Laboratory data

According to lab measurements, Bi2O3 (film, reactively sputtered) has a static permittivity of 38.